Laboratory data

## BaCO3 (C 1s, for C)
Experimental results
core-level binding energy: 288.6 eV